Reported measurements

Q: What density has been measured for B4C?
A: 2.55 g/cm³.

Task: give the experimental result for Pt0.823Ru0.177 (Pt-10 wt% Ru).
Answer: density 19.94 g/cm³

Task: give the experimental result for Ag3AsS3 (R3c, hexagonal, calculated from crystal structure).
Answer: density 5.69 g/cm³

Task: give the experimental result for NaI (doped with 0.1% Tl).
Answer: density 3.67 g/cm³

Task: give the experimental result for Ca3Al2N4 (monoclinic, first polymorph, calculated from X-ray cell).
Answer: density 3.097 g/cm³

Task: give the experimental result for CsNO3 (α, 293 K).
Answer: density 3.685 g/cm³

Q: What density has been measured for NbO2 (rutile)?
A: 5.9 g/cm³.

Task: give the experimental result for Sm2Si2O7 (powder, type F (triclinic)).
Answer: density 5.26 g/cm³

Q: What density has been measured for Au?
A: 19.488 g/cm³.

Q: What density has been measured for LaBe13?
A: 2.98 g/cm³.

Task: give the experimental result for SiO2 (P63/mmc, α-tridymite).
Answer: density 2.241 g/cm³

Q: What density has been measured for (NH3OH)Br (solid, 293 K)?
A: 2.3514 g/cm³.

Q: What density has been measured for BiOCl (P4/nmm, bismoclite, from X-ray cell)?
A: 7.752 g/cm³.

Task: give the experimental result for FeAl2(PO4)2(OH)2(H2O)6 (P-1, vauxite, from X-ray cell).
Answer: density 2.41 g/cm³

Task: give the experimental result for CrB2.
Answer: density 5.22 g/cm³

Task: give the experimental result for Pb4SCl6 (orthorhombic, calculated from X-ray cell).
Answer: density 6.1 g/cm³

Task: give the experimental result for Rb2SeO4 (rhombic).
Answer: density 3.9 g/cm³

Task: give the experimental result for ZrO2 (ceramic, tetragonal (Y-TZP), yttria-stabilised).
Answer: density 6.1 g/cm³

Task: give the experimental result for Li0.5Fe2.5O4 (spinel, 293 K).
Answer: density 4.75 g/cm³

Q: What density has been measured for ZrN?
A: 7.18 g/cm³.

Task: give the experimental result for PbSe (373 K).
Answer: density 8.053 g/cm³

Q: What density has been measured for Au0.941Cu0.059 (composition converted from percent taken as weight)?
A: 18.83 g/cm³.

Task: give the experimental result for K2CrO4 (Pnma, orthorhombic).
Answer: density 2.73 g/cm³

Task: give the experimental result for BaSi2O5 (Pnma, sanbornite, calculated from X-ray cell).
Answer: density 3.77 g/cm³

Q: What density has been measured for B4C?
A: 2.4 g/cm³.

Q: What density has been measured for SiO2 (Cc, α-tridymite, calculated from cell)?
A: 2.269 g/cm³.

Task: give the experimental result for PuSi2 (I41/amd, ThSi2 type, from X-ray cell).
Answer: density 9.08 g/cm³

Q: What density has been measured for Ba5B2Al4Si32N52 (triclinic, calculated from X-ray cell)?
A: 3.645 g/cm³.

Q: What density has been measured for Zn3As2 (P42/nmc, D5_9, tetragonal)?
A: 5.578 g/cm³.

Q: What density has been measured for Nd2Pb(SiSe4)2 (trigonal, X-ray density)?
A: 5.69 g/cm³.

Task: give the experimental result for NaCl.
Answer: density 2.165 g/cm³

Q: What density has been measured for Cu (electrolytic tough pitch, C11000, 298 K)?
A: 8.89 g/cm³.